{"formula": "Cu (20 g load, 30 s dwell, 293 K)", "source": "measured", "microindentation hardness [kgf/mm²]": 86}
{"formula": "CoB (50 g load)", "source": "measured", "microindentation hardness [kgf/mm²]": 1150}
{"formula": "BP (F-43m, sphalerite)", "source": "measured", "microindentation hardness [kgf/mm²]": 3700}
{"formula": "Mg0.972Zn0.028 (αMg, 25 g load, primary phase in as-solidified alloy)", "source": "measured", "microindentation hardness [kgf/mm²]": 128}
{"formula": "LaB6 (cubic)", "source": "measured", "microindentation hardness [kgf/mm²]": 2770}
{"formula": "TaC (50 g load, 293 K)", "source": "measured", "microindentation hardness [kgf/mm²]": 1780}
{"formula": "GdB4", "source": "measured", "microindentation hardness [kgf/mm²]": 1830}
{"formula": "Pd0.832Ni0.168 (film, electrodeposited from aminochloride bath, 100 g load)", "source": "measured", "microindentation hardness [kgf/mm²]": 248}